formula & method & bond length [Å] \\
\hline
K2NbOF5 (bond trans to the multiply bonded O or N, for Nb-F) & experiment & 2.06 \\
LaTa7O19 (P-6c2, for La-O) & experiment & 2.53 \\
Pu (ε (bcc), for Pu-Pu) & experiment & 3.15 \\
Ga3Te3I (Ga(II)-Ga(II) bond, for Ga-Ga) & experiment & 2.45 \\
NiTe (for Ni-Te) & experiment & 2.64 \\
Ge (P43212, ST-12, shortest of three slightly different bonds, for Ge-Ge) & experiment & 2.48 \\
Mg28Ge10O48 (Pbam, Ge(2)-O(3), tetrahedral Ge, for Ge-O) & experiment & 1.776 \\
Fe40Ni40B20 (amorphous, for Ni-B, 298 K) & experiment & 2 \\